Energy gap
- AsHfOs: 0 eV
- B2OsY: 0 eV